Experimental results

Measurements on InSb (zinc blende, approximate) yield an electron mobility of 80000 cm²/(V s).